By experiment, one obtains for CdSe (300 K) an electron mobility of 0.06 m²/(V s).

By experiment, one obtains for Hg0.7Cd0.3Te (film, 1.7e+15 carriers per cm³, n-type, P-doped, 200 C Hg-saturated anneal, Hall, 77 K) an electron mobility of 3.3 m²/(V s).

By experiment, one obtains for ZnO (298 K) an electron mobility of 0.015 m²/(V s).

Measurements on InAs (4.8e+16 carriers per cm³, n-type, ohmic (low field), 4.2 K) yield an electron mobility of 3.6 m²/(V s).

By experiment, one obtains for InAs0.54Sb0.46 (polycrystal, n-type, 473 K) an electron mobility of 2.1 m²/(V s).

By experiment, one obtains for InP (F-43m, zincblende, 293 K) an electron mobility of 0.47 m²/(V s).

Measurements on InSb (298 K) yield an electron mobility of 7.72 m²/(V s).

By experiment, one obtains for Sn (gray, 298 K) an electron mobility of 0.2 m²/(V s).

By experiment, one obtains for InAs (intrinsic, 300 K) an electron mobility of 3.3 m²/(V s).

Measurements on GaP (zincblende, 298 K) yield an electron mobility of 0.017 m²/(V s).

By experiment, one obtains for ZnSe (1e+14 carriers per cm³, Hall, 300 K) an electron mobility of 0.045 m²/(V s).

By experiment, one obtains for InAs (film, 5.4e+15 carriers per cm³, undoped epitaxial layer on n++-InAs, 77 K) an electron mobility of 4.3 m²/(V s).

Measurements on GaAs (approximate, refined material, 298 K) yield an electron mobility of 0.8 m²/(V s).

By experiment, one obtains for PbTe (3.2e+18 carriers per cm³, n-type, PbI2-doped ingot, Hall, 298 K) an electron mobility of 0.15 m²/(V s).

Measurements on Cd0.23Hg0.77Te (film, 1.8e+17 carriers per cm³, n-type, grown by MBE, 300 K) yield an electron mobility of 1.1 m²/(V s).

By experiment, one obtains for GaAs (corrected for carrier velocity spread, 300 K) an electron mobility of 0.85 m²/(V s).

By experiment, one obtains for AlAs (zincblende, 298 K) an electron mobility of 0.03 m²/(V s).

Measurements on Al (Hall) yield an electron mobility of 0.0012 m²/(V s).

By experiment, one obtains for InSb (film, 1.6e+16 carriers per cm³, MBE layer on GaAs, 5 um thick, 300 K) an electron mobility of 5.7 m²/(V s).

Measurements on AlSb (pure, 300 K) yield an electron mobility of 0.02 m²/(V s).

By experiment, one obtains for Ge (Fd-3m, diamond, 293 K) an electron mobility of 0.36 m²/(V s).

Measurements on InSb (intrinsic, approximate, 300 K) yield an electron mobility of 7.7 m²/(V s).

Measurements on GaAs (film, 9.6e+13 carriers per cm³, n-type epitaxial layer, compensation ratio 0.91, 77 K) yield an electron mobility of 4.5 m²/(V s).

Measurements on Cd3As2 (1.7e+18 carriers per cm³, Hall, 300 K) yield an electron mobility of 1.42 m²/(V s).

Measurements on GaSb (lightly doped, 298 K) yield an electron mobility of 0.77 m²/(V s).

Measurements on Sn (semiconducting tin, 298 K) yield an electron mobility of 0.294 m²/(V s).

By experiment, one obtains for Ge (77 K) an electron mobility of 4 m²/(V s).

Measurements on Hg0.72Cd0.28Te (77 K) yield an electron mobility of 8 m²/(V s).

By experiment, one obtains for GaAs (highest observed, 300 K) an electron mobility of 0.9 m²/(V s).

By experiment, one obtains for Bi (along bisectrix, 300 K) an electron mobility of 0.08 m²/(V s).

Measurements on InAs (intrinsic) yield an electron mobility of 2.26 m²/(V s).

By experiment, one obtains for Cd3As2 (highest value reported, Hall, 297 K) an electron mobility of 1.5 m²/(V s).